Reported measurements

- NSSbF6 (293 K): unit cell (experimental) a = 14 Å, b = 8.36 Å, c = 10.47 Å